- Pb14As6S23 (P21/m, at 700 nm, jordanite, R1, lower polarised reflectance): reflectance (measured) 34 %
- Pt (at 589 nm, bulk metal): reflectance (measured) 70 %
- Pt (at 600 nm, polished massive metal): reflectance (measured) 64 %
- CuAgS (at 546 nm, stromeyerite, R2, maximum, polarised, in air): reflectance (measured) 31 %
- NiAs2 (Pbca, at 640 nm, pararammelsbergite, R1 of anisotropic section): reflectance (measured) 58 %
- MnOOH (at 650 nm, manganite (γ), greatest principal value): reflectance (measured) 19 %
- Al (film, at 800 nm, standard technical mirror layer, fresh): reflectance (measured) 85 %
- Cu (specular, averaged over solar spectrum, new surface): reflectance (measured) 75 %